Measured properties

By experiment, one obtains for CdTe (infrared) a refractive index of 2.6.